Fe2O3 (R-3c, α, corundum, weak parasitic ferromagnetism below this temperature) by measurement -> Néel temperature 953 K
SmTiO3 (perovskite) by measurement -> Néel temperature 54 K
TmMn6Al6 (I4/mmm, ThMn12 type, rare-earth moments order) by measurement -> Néel temperature 2 K
Nd (dhcp, ordering on hexagonal sites; approximate; Nd grains in as-cast Nd-Fe alloy) by measurement -> Néel temperature 17 K
Tb (polycrystal, paramagnetic to helical, at 50 Oe) by measurement -> Néel temperature 229.5 K
YBa2Cu3O6.2 (approximate) by measurement -> Néel temperature 300 K
Co(OH)2 (β) by measurement -> Néel temperature 12.3 K
CaRu0.1Mn0.9O3 (polycrystal, distorted perovskite, orthorhombic) by measurement -> Néel temperature 125.1 K
GdAu (Pm-3m, CsCl type) by measurement -> Néel temperature 31 K
YCrO3 (Pnma, canted antiferromagnet) by measurement -> Néel temperature 140 K
U(Sn0.3Pb0.7)3 by measurement -> Néel temperature 38.2 K
UCd11 by measurement -> Néel temperature 5 K
CeAg2Si2 (approximate) by measurement -> Néel temperature 10 K
FeMnAs by measurement -> Néel temperature 463 K
Rb2MnCl4 (I4/mmm, tetragonal) by measurement -> Néel temperature 56 K
CoO (face-centred cubic) by measurement -> Néel temperature 291 K